Measured properties

| compound | mean surface energy [J/m²], measured |
|---|---|
| Au (mean of three investigations, 923 to 1293 K) | 1.51 |
| Ca(OH)2 (powder, surface enthalpy from heat of solution, 296 K) | 1.18 |